composition & method & melting point [°C] \\
\hline
MoB2 (hexagonal) & experiment & 2300 \\
SrB6O10 (incongruent) & experiment & 890 \\
Cr2O3 (rhombohedral) & experiment & 2280 \\
CeB4 & experiment & 2380 \\
Na2SiO3 & experiment & 1090 \\
W2Zr (Fd-3m, MgCu2 type, incongruent) & experiment & 2260 \\
HfB2 (congruent) & experiment & 3250 \\
DyCl3 & experiment & 640 \\
Ni5P2 (congruent) & experiment & 1180 \\
Rb2PbCl4 (incongruent) & experiment & 448 \\
NdPbBiS4 (congruent) & experiment & 842 \\
Fe3O4 (Fd-3m, inverse spinel) & experiment & 1600 \\
CaCl2(H2O)6 (nucleated, stabilized commercial product) & experiment & 27 \\
NbBe5 & experiment & 1900 \\
Pt0.764Ni0.236 (solidus) & experiment & 1670 \\
Ce3S4 & experiment & 2080 \\
KN3 (I4/mcm, tetragonal, F5_2) & experiment & 354 \\
NaF (villiaumite) & experiment & 980 \\
Na3Fe(SO4)3 (dissociates in air, losing SO3) & experiment & 624 \\
NH4SO3NH2 & experiment & 135 \\
Sm (γ bcc) & experiment & 1070 \\
CaB4O7 (P21/c) & experiment & 987 \\
Al2O3 & experiment & 2030 \\
GeTe (β, cubic) & experiment & 725 \\